Measured properties

Measurements on Bi2Sr2Ca2Cu3O10 (oxygen deficient) yield a superconducting temperature of 110 K.

Measurements on Ba(Fe0.93Co0.07)2As2 (approximate, before irradiation) yield a superconducting temperature of 24 K.

Measurements on Hf0.50Ta0.50 (bcc) yield a superconducting temperature of 6 K.

Measurements on (Cu0.75Mo0.25)Sr2(Ce0.50Y0.50)2Cu2O9 (I4/mmm, highest Tc, O9+delta) yield a superconducting temperature of 58 K.

Measurements on Bi2.14Sr1.77Ca0.92Cu2O8 (Bi-2212, oxygen excess of unstated delta) yield a superconducting temperature of 93 K.

Measurements on Y0.5Pr0.5Ba2Cu3O7.10 yield a superconducting temperature of 22 K.

By experiment, one obtains for HgSn6 (hexagonal) a superconducting temperature of 5.1 K.

By experiment, one obtains for ZrN (powder, cubic) a superconducting temperature of 9.6 K.

By experiment, one obtains for Bi2Sr2Ca2Cu3O10 (Bi-2223, zero resistivity) a superconducting temperature of 110 K.

By experiment, one obtains for V3Ga0.9Sn0.1 (Pm-3n, A15) a superconducting temperature of 11 K.

Measurements on Ti yield a superconducting temperature of 0.4 K.

By experiment, one obtains for Pr2Ba4Cu7O14.44 (polycrystal, onset, vacuum-reduced and furnace cooled) a superconducting temperature of 26 K.

By experiment, one obtains for H0.08Ta0.92 (cubic bcc) a superconducting temperature of 3.3 K.

Measurements on Ta (bcc) yield a superconducting temperature of 4.4 K.

Measurements on YBa2Cu3O6S (onset; nominal composition) yield a superconducting temperature of 90 K.

By experiment, one obtains for Sc20.667Zr20.667Nb20.667Rh19Pd19 (Pm-3m, CsCl type) a superconducting temperature of 9.2 K.

By experiment, one obtains for Si0.92B0.08 (film, boron-doped silicon, gas immersion laser doping) a superconducting temperature of 0.6 K.

Measurements on La1.8Sr0.2CuO4 yield a superconducting temperature of 40 K.

By experiment, one obtains for La (hcp) a superconducting temperature of 4.9 K.

By experiment, one obtains for Nb0.10Zr0.90N0.88 (Fm-3m, B1 (NaCl), onset; metal ratio nominal, N and C contents analysed) a superconducting temperature of 10 K.

By experiment, one obtains for La (α (double hcp)) a superconducting temperature of 4.9 K.

Measurements on YBa2Cu3O7 (approximate; slightly oxygen-deficient, O7-delta) yield a superconducting temperature of 93 K.

Measurements on TiO (Fm-3m, B1 (NaCl type)) yield a superconducting temperature of 2.3 K.

By experiment, one obtains for La1.925Ca0.075CuO4 a superconducting temperature of 9.2 K.